What is the gap of RhW? It has none, as it is a metal.

IrW₃ is a metal, with no gap.